Values from experiment

formula	spin-wave stiffness (lab-measured) [meV Å²]
Ni (ground state)	550
Co80P20 (amorphous, electrodeposited)	200
Co2MnGe (film, 298 K)	380
Ni (D0, low-temperature limit)	393
Fe80B20 (amorphous, film, sputtered, from high-field paraeffect)	100
Fe (α)	266
Fe0.73Co0.27Ti	53
Fe82B18 (amorphous)	165
La0.66(Pb0.67Ca0.33)0.34MnO3 (from low-temperature magnetization at 10 kOe)	165
La(Fe0.8Al0.2)13 (amorphous, film, 290 K)	63
Fe (D0, low-temperature limit)	308
Fe (298 K)	281
Fe0.68Ni0.32 (293 K)	70
Fe0.43Co0.57Ti	66
Fe0.496Ni0.504 (extrapolated to 0 K, 0 K)	245